Experimental results

According to lab measurements, Na0.6Mn2O4(H2O)1.5 (birnessite) has a monoclinic angle β of 103.18 °.
In the laboratory, CdCrF5 (CaFeF5 type) shows a monoclinic angle β of 110.4 °.
In the laboratory, NiSe1.225 (powder, monoclinic, distorted NiAs type, 293 K) shows a monoclinic angle β of 90.2 °.
According to lab measurements, H3PO4 has a monoclinic angle β of 95.5 °.